According to lab measurements, Ag7In7Sn10S34 (polycrystal, cubic) has a unit cell of a = 10.74 Å. According to lab measurements, Mn44Zn6Mg4Fe2(AsO3)4(AsO4)6(SiO4)12(OH)36 (P6322, kraisslite) has a unit cell of a = 8.22 Å, c = 43.88 Å. According to lab measurements, Yb5Rh4Ge10 (P4/mbm, Sc5Co4Si10 type) has a unit cell of a = 12.89 Å, c = 4.23 Å. According to lab measurements, ZrC (fcc) has a unit cell of a = 4.69 Å. According to lab measurements, Cr2Ta (Fd-3m, low-temperature, MgCu2 type) has a unit cell of a = 6.96 Å. According to lab measurements, Er2Ni15B9 (298 K) has a unit cell of a = 15.87 Å, b = 11.56 Å, c = 11.23 Å. According to lab measurements, EuCo2Ge2 (I4/mmm, CeAl2Ga2 type) has a unit cell of a = 4.04 Å, c = 10.46 Å. According to lab measurements, (Br2BNPCl3)2 (orthorhombic) has a unit cell of a = 13.35 Å, b = 11.9 Å, c = 10.26 Å. According to lab measurements, GdCdIn (P63/mmc, CaIn2 type) has a unit cell of a = 4.84 Å, c = 7.4 Å. According to lab measurements, Mg4Zn7 (B-centred monoclinic, unique axis c setting, gamma 102.5 deg, precipitate in Mg-8Zn-1.5MM alloy) has a unit cell of a = 25.96 Å, b = 14.28 Å. According to lab measurements, UPd2Ge2 (I4/mmm, ThCr2Si2 type) has a unit cell of a = 4.2 Å, c = 10.23 Å. In the laboratory, K3AgO2 shows a unit cell of a = 12.3 Å, b = 12.3 Å, c = 13.48 Å. According to lab measurements, VH0.80 (β, body-centred tetragonal) has a unit cell of a = 3.03 Å, c = 3.42 Å. In the laboratory, Fe3Ga1.7As0.3 (P63/mmc, powder, B8_2 superstructure) shows a unit cell of a = 8.1 Å, c = 5 Å. According to lab measurements, KGaO2 (Pcab setting) has a unit cell of a = 11.07 Å, b = 5.51 Å, c = 15.81 Å. According to lab measurements, PbFe3(AsO4)(SO4)(OH)6 (R-3m, beudantite) has a unit cell of a = 7.32 Å, c = 17.02 Å. In the laboratory, Cu2CdSiTe4 (tetragonal) shows a unit cell of a = 6.12 Å, c = 11.79 Å. In the laboratory, YbGeAl (DyGeAl type) shows a unit cell of a = 4.31 Å, b = 10.57 Å, c = 5.93 Å. In the laboratory, SrBr2(H2O)6 (P321, trigonal) shows a unit cell of a = 8.21 Å, c = 4.15 Å. According to lab measurements, CaCu5 (hP6) has a unit cell of a = 5.09 Å. In the laboratory, Ag3Pb2Sb3S8 (diaphorite, monoclinic, alternative axis setting) shows a unit cell of b = 17.95 Å. According to lab measurements, KFeF4 (orthorhombic, 298 K) has a unit cell of b = 3.88 Å. In the laboratory, YMn2Ge2 (I4/mmm, powder, ThCr2Si2 type, 293 K) shows a unit cell of a = 3.98 Å, c = 10.85 Å. In the laboratory, P4S10 (triclinic) shows a unit cell of a = 9.07 Å, b = 9.2 Å, c = 9.24 Å. According to lab measurements, RhF3 (R-3c, RhF3 type) has a unit cell of a = 4.87 Å, c = 13.55 Å. According to lab measurements, V0.75Nb0.25C has a unit cell of a = 4.24 Å. According to lab measurements, Sr4Co3O9 (P321, Sr4Ni3O9 type) has a unit cell of a = 9.51 Å, c = 7.92 Å. In the laboratory, V3Rh5 (ε, orthorhombic) shows a unit cell of c = 4.32 Å. In the laboratory, Sr0.5Ba0.5Nb2O6 (P4bm) shows a unit cell of a = 12.46 Å, c = 3.95 Å. According to lab measurements, BiOCl (P4/nmm, PbFCl type) has a unit cell of a = 3.89 Å, c = 7.36 Å. According to lab measurements, Rb2NaHoCl6 (tetragonal elpasolite) has a unit cell of a = 10.56 Å, c = 10.62 Å. In the laboratory, Na4P2O7(H2O)10 shows a unit cell of a = 16.95 Å, b = 6.94 Å, c = 14.81 Å.